Measurements on TmCu2Ge2 (for Tm) yield an effective paramagnetic moment of 7.5 μB.

By experiment, one obtains for YbCl3 (for Yb, 300 K) an effective paramagnetic moment of 4.5 μB.

By experiment, one obtains for VO(H2O)5(ClO4)2 (for V) an effective paramagnetic moment of 1.7 μB.

By experiment, one obtains for YCo12B6 (for Co) an effective paramagnetic moment of 2 μB.

Measurements on Y3Fe62B14 (Curie-Weiss fit above Tc, for Fe) yield an effective paramagnetic moment of 4.2 μB.

By experiment, one obtains for Rb2CrBr4 (approximate, room-temperature value, not Curie-Weiss fit, for Cr, 295 K) an effective paramagnetic moment of 4.2 μB.

By experiment, one obtains for FeCl2(H2O)4 (from Curie constant, for Fe) an effective paramagnetic moment of 5.2 μB.

By experiment, one obtains for K2RuCl6 (for Ru, 300 K) an effective paramagnetic moment of 2.7 μB.

By experiment, one obtains for Tb0.2Y0.8Ni2B2C (for Tb, along c) an effective paramagnetic moment of 9.7 μB.

Measurements on Pr (α, for Pr, 298 K) yield an effective paramagnetic moment of 3.6 μB.

By experiment, one obtains for CeCuSn (P63/mmc, CaIn2 type, for Ce, 40 to 300 K) an effective paramagnetic moment of 2.6 μB.

By experiment, one obtains for K2MnO4 (for Mn, 295 K) an effective paramagnetic moment of 1.7 μB.

Measurements on GdBa2Cu3O7 (ceramic, normal state, 315 mT, oxygen content given only as O(9-y), for Gd) yield an effective paramagnetic moment of 8.3 μB.

By experiment, one obtains for K4Mn(CN)6 (low-spin, for Mn, 300 K) an effective paramagnetic moment of 2.2 μB.

By experiment, one obtains for CrCl2 (for Cr, 80 to 290 K) an effective paramagnetic moment of 5.1 μB.

By experiment, one obtains for CrHPO4(H2O)4 (for Cr, 295 K) an effective paramagnetic moment of 4.9 μB.

By experiment, one obtains for GdNiSi (Pnma, TiNiSi type, for Gd) an effective paramagnetic moment of 8.1 μB.

By experiment, one obtains for K3MoCl6 (powder, Curie-Weiss fit 15-300 K, about 98% pure, for Mo) an effective paramagnetic moment of 3.6 μB.

Measurements on CsMoF6 (from Curie-Weiss fit, for Mo) yield an effective paramagnetic moment of 1.7 μB.

Measurements on MgMnO3 (high-pressure phase, for Mn) yield an effective paramagnetic moment of 3.5 μB.

Measurements on HoB12 (for Ho) yield an effective paramagnetic moment of 10 μB.

By experiment, one obtains for SmNi2B2C (modified Curie-Weiss fit, for Sm) an effective paramagnetic moment of 0.6 μB.

By experiment, one obtains for YbRu2Si2 (for Yb) an effective paramagnetic moment of 3.5 μB.

By experiment, one obtains for AmO2 (Fm-3m, polycrystal, fluorite, low-temperature Curie-Weiss region, for Am, 15 to 40 K) an effective paramagnetic moment of 1.3 μB.

By experiment, one obtains for PrOs4Sb12 (Im-3, filled skutterudite, Curie-Weiss fit above 50 K, for Pr) an effective paramagnetic moment of 3 μB.

Measurements on Na5Cr3F14 (powder, α, for Cr) yield an effective paramagnetic moment of 3.8 μB.

By experiment, one obtains for Mn0.47Ga0.53 (for Mn, 273 to 723 K) an effective paramagnetic moment of 4 μB.

By experiment, one obtains for GdFe4P12 (Im-3, filled skutterudite, per formula unit, one rare-earth atom, for Gd) an effective paramagnetic moment of 7.9 μB.

Measurements on V2O3 (from susceptibility above 500 K, for V) yield an effective paramagnetic moment of 2.6 μB.

By experiment, one obtains for Rb2NaMnF6 (for Mn) an effective paramagnetic moment of 5 μB.

Measurements on CePtIn (Fe2P type, for Ce) yield an effective paramagnetic moment of 2.6 μB.

By experiment, one obtains for KCr(SO4)2(H2O)12 (for Cr, 300 K) an effective paramagnetic moment of 3.8 μB.